{"formula": "Si (-/0 transition, 3 MeV proton irradiated, 400 K anneal, for divacancy)", "source": "experimental", "defect level below the conduction band [eV]": 0.398}